Values from experiment

By experiment, one obtains for InSb (F-43m, zincblende) a bulk modulus of 47 GPa.